Laboratory data

GaSb (p-type, cyclotron mass, B along [111], heavy holes) | measured | hole mass 0.43 m_e
GaAs (probably density-of-states) | measured | hole mass 0.5 m_e
Ge (light holes, 4 K) | measured | hole mass 0.044 m_e
GaAs (approximate, near k = 0, heavy holes, 300 K) | measured | hole mass 0.5 m_e
GaN (heavy holes) | measured | hole mass 0.75 m_e
Si (Fd-3m, diamond, averaged over directions, heavy holes) | measured | hole mass 0.49 m_e
Cu2S (Aem2, α) | measured | hole mass 1.8 m_e
Ge (from valence band parameters A, B, C, heavy holes) | measured | hole mass 0.35 m_e